Experiment gives C (diamond, 4.2 K) a band gap of 5.48 eV.

Experiment gives GaSb (direct) a band gap of 0.82 eV.

Experiment gives SiO2 (amorphous, film, thermal oxide on Si, 1.7 to 5.2 nm thick, O1s photoelectron energy loss) a band gap of 8.95 eV.

Experiment gives Tl6SeI4 (direct) a band gap of 1.86 eV.

Experiments find that ZnGeP2 (I-42d, chalcopyrite) has a band gap of 2.1 eV.

Experiment gives CdGeAs2 (4 K) a band gap of 0.57 eV.

Experiment gives CdS (bulk, approximate value) a band gap of 2.4 eV.

Experiment gives Al0.476In0.524As (direct, lattice matched to InP, 300 K) a band gap of 1.44 eV.

Experiment gives CdPr2S4 (trigonal) a band gap of 2.1 eV.

Experiments find that TiO2 (undoped) has a band gap of 3.0 eV.

Experiment gives C (diamond, 298 K) a band gap of 5.48 eV.

Experiments find that Si3N4 (amorphous, approximate) has a band gap of 5.3 eV.